| formula | magnetic order, experimental |
|---|---|
| MnGa2O4 (Fd-3m, spinel) | antiferromagnetic |
| Fe6(OH)12CO3(H2O)3 (green rust, x = 1/3) | ferrimagnetic |
| LaFeAsO (spin density wave) | antiferromagnetic |
| Na5Fe2CoF14 (chiolite) | ferrimagnetic |
| ErNiGe (Pnma, TiNiSi type) | antiferromagnetic |
| FeSb2O4 | antiferromagnetic |
| MnAl (metastable) | ferromagnetic |
| Sc2FeRu2.04Ir2.96B2 | ferromagnetic |